Laboratory data

- NaAl3(PO4)2(OH)4(H2O)2 (wardite, tetragonal, calculated from X-ray cell): density (lab-measured) 2.805 g/cm³
- SrFe12O19 (M-type hexagonal ferrite, flame-fusion crystal, SrO:Fe2O3 1:6.3, 5% Fe2+): density (lab-measured) 5.11 g/cm³
- Rb2TeCl6 (Fm-3m, K2PtCl6 type, under toluene, 298 K): density (lab-measured) 3.144 g/cm³
- Na2B4O7(H2O)10 (borax): density (lab-measured) 1.72 g/cm³
- CaMg(CO3)2 (R-3, dolomite, given as specific gravity): density (lab-measured) 2.85 g/cm³
- C (ceramic, graphite, 0 to 5% porosity): density (lab-measured) 2.22 g/cm³
- PbCuAsS3 (Pmmn, seligmanite, measured specific gravity): density (lab-measured) 5.38 g/cm³
- Mn2(SO4)3 (288 K): density (lab-measured) 3.24 g/cm³
- USi (Pnma, FeB type): density (lab-measured) 10.4 g/cm³
- Ba6Dy2Al4O15 (monoclinic, X-ray density): density (lab-measured) 5.742 g/cm³
- Pd5As2 (polycrystal, hexagonal cell with c = 27.523 A): density (lab-measured) 10.72 g/cm³
- CaCO3 (aragonite, printed as specific gravity): density (lab-measured) 2.94 g/cm³
- SrAl2SiO3N2 (orthorhombic, calculated from lattice parameters): density (lab-measured) 3.701 g/cm³
- Y (hcp, marked uncertain, 298 K): density (lab-measured) 4.4 g/cm³
- MgO (Fm-3m, periclase, 298 K): density (lab-measured) 3.6 g/cm³
- Ti0.47V0.53 (bcc): density (lab-measured) 5.328 g/cm³
- ZrB2 (P6/mmm, AlB2 type): density (lab-measured) 6.119 g/cm³
- (Fe0.63Mg0.29Ca0.08)3Al2Si3O12 (Ia-3d, garnet): density (lab-measured) 4.01 g/cm³
- Nd (β, high-temperature allotrope, not at 20 C): density (lab-measured) 6.8 g/cm³
- SnO2 (cassiterite, listed as specific gravity): density (lab-measured) 7 g/cm³
- Ba3Co2Fe24O41 (P63/mmc, Z-type hexaferrite, X-ray density): density (lab-measured) 5.33 g/cm³
- Mg (initial density of shock-wave samples): density (lab-measured) 1.74 g/cm³
- AlPO4(H2O)2 (Pbca, variscite, calculated from cell): density (lab-measured) 2.61 g/cm³
- KBr (298 K): density (lab-measured) 2.7505 g/cm³
- CaSO4(H2O)2 (powder, gypsum, pigment, printed as specific gravity): density (lab-measured) 2.35 g/cm³
- HgGa2S4 (chalcopyrite type): density (lab-measured) 4.95 g/cm³
- Pt0.686Pd0.314: density (lab-measured) 18.6 g/cm³
- Pb5(SiO4)(VO4)2 (hexagonal, 293 K): density (lab-measured) 7.02 g/cm³
- (NH4)2CeF6 (Pbcn): density (lab-measured) 3.05 g/cm³
- K2PtI6 (298 K): density (lab-measured) 4.963 g/cm³
- Ho (293 K): density (lab-measured) 8.79 g/cm³
- TlMnF3 (Pm-3m, cubic perovskite): density (lab-measured) 6.79 g/cm³